Experimental results

[experimental] Ti (polycrystal, γ, to orthorhombic delta phase; nano-grained (~100 nm), no pressure medium, 298 K): transition pressure = 140 GPa
[experimental] CdS (P63mc, wurtzite, to NaCl structure): transition pressure = 2.34 GPa
[experimental] KNO3 (III, to IV, 370 K): transition pressure = 0.49 GPa
[experimental] CaF2 (Fm-3m, fluorite, to α-PbCl2-type (Pnma)): transition pressure = 9.5 GPa